LuCo2 is a metallic conductor, and has no band gap.

LuPO4 has a band gap of approximately 8.27 eV.